| formula | heat capacity [J/(mol K)], experimental |
|---|---|
| Cd (P63/mmc, hcp, 293 K) | 26 |
| As4O6 (octahedral, 298 K) | 191 |
| Cd (mean over 0 to 100 C, 273 to 373 K) | 26 |
| LiCl (fcc, 298 K) | 48 |
| Ca(OH)2 (P-3m1, portlandite, 298 K) | 87 |
| Ca3Al2(SiO4)3 (Ia-3d, grossular garnet, 300 K) | 332 |
| RuS2 (Pa-3, pyrite type, 298 K) | 62 |
| Bi (historical Dulong-Petit data) | 25 |